Values from experiment

## CdSe (at 1529.5 nm, hexagonal, in the basal plane)
Experimental results
refractive index: 2.5

## KHSO4 (Pbca, at 589 nm, mercallite, least principal value)
Experimental results
refractive index: 1.4

## SiO2 (amorphous, at 435.8 nm, vitreous silica, Corning 7940 fused silica)
Experimental results
refractive index: 1.5

## Na1.24Ca2.76Al5.07Si6.93O24.69Cl0.31 (at 600 nm, scapolite, natural mineral, along c)
Experimental results
refractive index: 1.6

## CsBr (at 546.1 nm, 300 K)
Experimental results
refractive index: 1.7

## Na7Al5Si7O24(CO3)(H2O)3 (P63mc, at 589 nm, cancrisilite, along c)
Experimental results
refractive index: 1.5

## PbSO4 (at 404.7 nm, anglesite, greatest principal value, 291 K)
Experimental results
refractive index: 1.9

## PbWO4 (I41/a, at 589 nm, scheelite (beta, stolzite), in the basal plane)
Experimental results
refractive index: 2.3